HgO (yellow, 298 K) | measured | formation enthalpy -90.21 kJ/mol
Fe3Si4O10(OH)2 (Fe-talc, 298 K) | measured | formation enthalpy -4799 kJ/mol
Cr2O3 (298.15 K) | measured | formation enthalpy -1138 kJ/mol
MoO2 (298 K) | measured | formation enthalpy -587.85 kJ/mol
Mg(VO3)2 (298 K) | measured | formation enthalpy -2202 kJ/mol
(NH4)2SO4 (298 K) | measured | formation enthalpy -1180 kJ/mol
BN (P63mc, w-BN (wurtzitic), derived from measured w-BN to h-BN transformation enthalpy, 298 K) | measured | formation enthalpy -262 kJ/mol
CaAl4O7 (298 K) | measured | formation enthalpy -3994 kJ/mol